When Y2O3 (cubic, to B-type monoclinic, at about 1000 C, 1273 K) is measured, the transition pressure is 25 kbar.
Researchers measured Co2SiO4 (Pnma, olivine (α), to spinel (γ), approximate, 1273 K) and found that its transition pressure is 70 kbar.
Researchers measured GaP (diamond cubic type (covalent), to tin-like metallic structure, on loading, approximate, 298 K) and found that its transition pressure is 220 kbar.